| formula | bond length [Å], experimental |
|---|---|
| Cs2Re2Cl8(H2O) (anhydrous Re2Cl8 anion in the cell, for Re-Re) | 2.2 |
| Mn4S(BeSiO4)3 (helvite, tetrahedral Mn, for Mn-S) | 2.4 |